Reported measurements

In the laboratory, Fe2TiO5 (pseudobrookite, along b) shows a linear thermal expansion coefficient of 16.3 10⁻⁶/K.
According to lab measurements, Ru (along c, 150 K) has a linear thermal expansion coefficient of 5.89 10⁻⁶/K.
In the laboratory, FeF2 (in the basal plane, 300 K) shows a linear thermal expansion coefficient of 16.8 10⁻⁶/K.
According to lab measurements, Sn (373 K) has a linear thermal expansion coefficient of 23.8 10⁻⁶/K.
According to lab measurements, In (tetragonal, in the basal plane, 298 K) has a linear thermal expansion coefficient of 48.8 10⁻⁶/K.
In the laboratory, C (Fd-3m, diamond, gem-quality, 475 K) shows a linear thermal expansion coefficient of 2.8 10⁻⁶/K.
According to lab measurements, MgO (ceramic, mean up to the upper temperature) has a linear thermal expansion coefficient of 12.8 10⁻⁶/K.
In the laboratory, Cu0.65Zn0.35 shows a linear thermal expansion coefficient of 18.5 10⁻⁶/K.